Q: What Curie temperature has been measured for NdCo2B2?
A: 28 K.

Task: give the experimental result for ZrZn2 (ambient pressure).
Answer: Curie temperature 25 K

Q: What Curie temperature has been measured for Ce0.97Co0.03O2 (film, dilute doped oxide, ferromagnetism possibly from impurity phases)?
A: 725 K.

Task: give the experimental result for Sr2FeMoO6 (tetragonal double perovskite).
Answer: Curie temperature 436 K

Task: give the experimental result for MnNi3 (disordered).
Answer: Curie temperature 132 K

Task: give the experimental result for SrFe12O19 (M-type hexagonal ferrite).
Answer: Curie temperature 735 K

Task: give the experimental result for Co1.8Zn0.2TiO4 (Fd-3m, ceramic, spinel).
Answer: Curie temperature 48 K

Task: give the experimental result for Co20Al3B6.
Answer: Curie temperature 409 K

Task: give the experimental result for Ga0.875Mn0.125As (film, zincblende, optimized annealed thin film, nominal Mn doping).
Answer: Curie temperature 185 K

Task: give the experimental result for La0.75Ca0.08Sr0.17Mn0.925Fe0.075O3.
Answer: Curie temperature 268 K

Task: give the experimental result for Ba0.5La0.5Fe12O19.
Answer: Curie temperature 705 K

Task: give the experimental result for Ni (Fm-3m, fcc).
Answer: Curie temperature 627.2 K

Q: What Curie temperature has been measured for Y2Co17 (P63/mmc, hexagonal Th2Ni17 type)?
A: 1198 K.

Task: give the experimental result for GdNi.
Answer: Curie temperature 70 K

Q: What Curie temperature has been measured for Fe0.917Si0.083?
A: 993 K.

Q: What Curie temperature has been measured for La0.5Sr0.5MnO3 (ceramic, approximate, oxygen content near 3)?
A: 310 K.

Task: give the experimental result for Fe2.56N (ε).
Answer: Curie temperature 403 K

Q: What Curie temperature has been measured for URhGe (Pnma, TiNiSi type)?
A: 10 K.

Task: give the experimental result for Gd (hcp).
Answer: Curie temperature 290 K

Task: give the experimental result for HoAl2.
Answer: Curie temperature 28 K

Task: give the experimental result for Fe3Si (Fm-3m, DO3).
Answer: Curie temperature 805 K

Task: give the experimental result for Ni2Mn1.4In0.6 (polycrystal, austenite, austenite phase, transforms to martensite on cooling).
Answer: Curie temperature 323 K

Task: give the experimental result for CoPt (P4/mmm, CuAuI type, atomically ordered).
Answer: Curie temperature 750 K

Task: give the experimental result for EuB6 (upper of two magnetic transitions).
Answer: Curie temperature 15.3 K

Task: give the experimental result for Y2Fe17.
Answer: Curie temperature 304 K

Task: give the experimental result for RbNiF3 (ferrimagnetic ordering temperature).
Answer: Curie temperature 139 K

Q: What Curie temperature has been measured for Fe0.50Ni0.50 (fcc, composition approximate)?
A: 770 K.

Q: What Curie temperature has been measured for Tb (hcp)?
A: 219.5 K.

Task: give the experimental result for GdRh2.
Answer: Curie temperature 66 K

Task: give the experimental result for Fe2VO4 (spinel).
Answer: Curie temperature 448 K

Q: What Curie temperature has been measured for Gd2.71S4?
A: 21 K.

Task: give the experimental result for Y3Co11B4.
Answer: Curie temperature 351 K